Task: give the experimental result for Tm3Ni13B2 (P6/mmm, 298 K).
Answer: unit cell a = 4.925 Å